Values from experiment

- InAs (direct, 0 K): band gap (experimental) 0.42 eV
- PtS2: band gap (experimental) 0.95 eV
- NaCl (cubic): band gap (experimental) 8.8 eV
- Hg0.7Cd0.3Te (77 K): band gap (experimental) 0.24 eV
- Ga2O3 (β, approximate value): band gap (experimental) 4.5 eV
- Cu2GeSe3 (monoclinic): band gap (experimental) 0.78 eV
- NaBr: band gap (experimental) 7.5 eV
- PbSe (Fm-3m, rock-salt, direct, at L point, 0 K): band gap (experimental) 0.15 eV
- CdTe (direct, near 0 K, 0 K): band gap (experimental) 1.61 eV
- ZrO2: band gap (experimental) 5.8 eV
- CdTe (approximate): band gap (experimental) 1.6 eV
- Ag2S (P21/c, β, monoclinic, approximate): band gap (experimental) 1.3 eV
- CdS (bulk value): band gap (experimental) 2.58 eV
- Ga0.5In0.5P (film, direct, partially ordered epilayer (sample C), PL peak, photoluminescence, 298 K): band gap (experimental) 1.86 eV
- CdO: band gap (experimental) 0.9 eV
- In0.45Ga0.55P (on GaAs): band gap (experimental) 1.93 eV
- Xe (solid, from Wannier series limit, n=2 and 3 lines, optical exciton series): band gap (experimental) 9.3 eV
- InSb (F-43m, zincblende, direct, thermal gap, 300 K): band gap (experimental) 0.17 eV
- Hg3Bi2S2Cl8 (monoclinic, approximate): band gap (experimental) 3.26 eV
- GaAs0.95Sb0.05 (film, liquid-phase epitaxy, photoemission, 300 K): band gap (experimental) 1.33 eV
- GaN: band gap (experimental) 3.34 eV
- Al2O3 (in the basal plane): band gap (experimental) 8.85 eV
- TiO2 (P42/mnm, rutile, at low temperature, 2pxy exciton peak at same energy, photoabsorption): band gap (experimental) 3.03 eV
- TlSbS2 (indirect, electroabsorption, 300 K): band gap (experimental) 1.54 eV